## UP0.70Se0.30 (type IA)
Lab-measured results
magnetic order: antiferromagnetic